{"formula": "S (rhombic, specific gravity 60/60 F, 289 K)", "source": "measured", "density [g/cm³]": 2.07}
{"formula": "Ca4Al2Fe2O10 (orthorhombic)", "source": "measured", "density [g/cm³]": 3.77}